Reported measurements

compound	Néel temperature (measured) [K]
URu2Si2 (tetragonal, approximate onset of magnetic Bragg reflection, good-quality sample)	17
Gd2O2Bi (polycrystal)	10.1
Li0.05Mn0.95Se	83
PrBa2Cu3O6.95 (Pr sublattice ordering)	14